Measured properties

By experiment, one obtains for Si (lightly doped n-type, with Ir) a Schottky barrier for electrons of 0.84 eV. By experiment, one obtains for GaAs ((100) face, n-type, CE surface, with Ag, 300 K) a Schottky barrier for electrons of 1.1 eV. By experiment, one obtains for InSb (n-type, with Ag, 77 K) a Schottky barrier for electrons of 0.18 eV. Measurements on Si (n-type, amorphous alloy contact, as-sputtered, with W70Zr30) yield a Schottky barrier for electrons of 0.56 eV. By experiment, one obtains for GaN (film, 5e+17 carriers per cm³, n-type, with Cu, 298 K) a Schottky barrier for electrons of 1.4 eV. By experiment, one obtains for ZnO ((000-1) face, O-terminated face, Mn deposited at room temperature, unannealed, with Mn, 298 K) a Schottky barrier for electrons of 1.1 eV. By experiment, one obtains for Si (1e+15 carriers per cm³, n-type, sputter cleaned before Nb deposition, with Nb) a Schottky barrier for electrons of 0.48 eV. By experiment, one obtains for GaAs (n-type, no Zn treatment, with Al) a Schottky barrier for electrons of 0.72 eV. By experiment, one obtains for Ge (n-type, highest reported value, with Au, 300 K) a Schottky barrier for electrons of 0.59 eV. Measurements on GaP (n-type, chemically etched surface, with Ni, 300 K) yield a Schottky barrier for electrons of 1.2 eV. By experiment, one obtains for Si ((001) face, n-type, laterally homogeneous value, zero-bias, includes image-force lowering, with PtSi) a Schottky barrier for electrons of 0.88 eV. Measurements on Si (with Ga) yield a Schottky barrier for electrons of 0.72 eV. By experiment, one obtains for GaAs (n-type, excimer-laser-deposited Zn at 35 mJ/cm2, ideality factor 1.1, with Zn) a Schottky barrier for electrons of 0.93 eV. By experiment, one obtains for Si (n-type Si, thermally evaporated contact, with ErSi2) a Schottky barrier for electrons of 0.39 eV. By experiment, one obtains for SiC (P63mc, film, 4H, n-type epilayer 20 um, with Ni, 298 K) a Schottky barrier for electrons of 1.8 eV. Measurements on Si ((111) face, n-type, epitaxial type A orientation, ideality 1.02, with NiSi2, 296 K) yield a Schottky barrier for electrons of 0.63 eV. By experiment, one obtains for CdTe (n-type, highest reported value, with Au, 300 K) a Schottky barrier for electrons of 0.86 eV. Measurements on Ge (n-type, with Al, 300 K) yield a Schottky barrier for electrons of 0.48 eV. By experiment, one obtains for GaAs ((001) face, as-deposited contact, with Co) a Schottky barrier for electrons of 0.72 eV. By experiment, one obtains for GaAs (n-type, vacuum-cleaved surface, with Cu, 300 K) a Schottky barrier for electrons of 0.82 eV. By experiment, one obtains for CdSe (with Au, 300 K) a Schottky barrier for electrons of 0.49 eV. Measurements on Si ((110) face, n-type, epitaxial, 7-fold {111}A interface, with NiSi2) yield a Schottky barrier for electrons of 0.65 eV. Measurements on GaAs (n-type, after annealing, with Al) yield a Schottky barrier for electrons of 0.89 eV. Measurements on MoS2 (monolayer, with Au) yield a Schottky barrier for electrons of 0.2 eV. Measurements on GaP (chemically prepared surface, with Al, 298 K) yield a Schottky barrier for electrons of 1.1 eV. By experiment, one obtains for Si ((111) face, clean cleaved surface, with Ag) a Schottky barrier for electrons of 0.79 eV. By experiment, one obtains for Si ((100) face, n-type, sulfur-passivated surface, with Al) a Schottky barrier for electrons of 0.02 eV. By experiment, one obtains for GaAs ((110) face, n-type, air-exposed cleaved surface, unannealed, with Ag, C-V) a Schottky barrier for electrons of 1.1 eV. By experiment, one obtains for Si (n-type, with Au) a Schottky barrier for electrons of 0.78 eV. Measurements on GaN (n-type, NH3 vapor cleaned, with Au) yield a Schottky barrier for electrons of 0.9 eV. By experiment, one obtains for Si (n-type, amorphous alloy contact, as-sputtered, with Mo30Ni70) a Schottky barrier for electrons of 0.63 eV. By experiment, one obtains for Si (n-type Si, with Au) a Schottky barrier for electrons of 0.8 eV.